Laboratory data

As measured, SrVO3 (Pm-3m, powder, cubic perovskite) is found to have a unit cell of a = 3.84 Å.